{"formula": "NaLiTi3O7 (Fmmm, orthorhombic Fmmm)", "source": "experimental", "density [g/cm³]": 3.6}
{"formula": "K2Cu(CO3)2 (Fdd2)", "source": "experimental", "density [g/cm³]": 2.8}
{"formula": "CaAl2Si4O12(H2O)6 (chabazite, given as specific gravity)", "source": "experimental", "density [g/cm³]": 2.1}
{"formula": "NaAl3(PO4)2(OH)4 (brazilianite, monoclinic)", "source": "experimental", "density [g/cm³]": 3}